Reported measurements

Task: give the experimental result for Ho3Al2.
Answer: Curie temperature 33 K